{"formula": "S (rhombic, 298.15 K)", "source": "measured", "standard entropy [J/(mol K)]": 32.054}